Measured properties

| formula | linear thermal expansion coefficient [10⁻⁶/K], measured |
|---|---|
| Mg2SiO4 (forsterite, Cr4+-doped laser crystal) | 9.5 |
| Ta (273 to 373 K) | 6.5 |
| Ga2O3 (film, ε, epitaxial film on (0001) GaN, affected by substrate stress, along c, 298 to 973 K) | 11 |
| Hg0.8Cd0.2Te (300 K) | 4.3 |
| ThO2 (273 to 500 K) | 8.3 |
| SiO2 (amorphous, fused silica, Corning 7940) | 0.58 |
| SiO2 (amorphous, fused silica, 298 K) | 0.49 |
| Gd2O3 (293 K) | 6.6 |
| TaC (ceramic, hot pressed) | 6.5 |
| Ir (1100 K) | 8.7 |
| TiO2 (tetragonal) | 8.8 |
| V2AlC | 9.4 |
| BN (ceramic, hot-pressed, perpendicular to pressing direction, 293 to 1273 K) | 0.7 |
| Ti (293 to 1073 K) | 10 |
| V (298 K) | 8.6 |
| In (tetragonal) | 31 |
| Si3N4 (ceramic, hot-pressed) | 3.6 |
| Al2O3 (R-3c, polycrystal, α, 5 μm grain size) | 4.9 |
| Cu (polycrystal, tough pitch, 99.94% Cu, 0.04% O, 293 to 573 K) | 18 |
| Si3N4 (ceramic, β, hot pressed, 273 to 1273 K) | 2.6 |
| Zr (P63/mmc, α, hcp (A3), Hf content below 0.01%, in the basal plane, 873 K) | 6.9 |
| Si (fcc, 293 K) | 2.5 |
| Al (250 K) | 22 |
| Sb (average over crystal axes, 600 K) | 12 |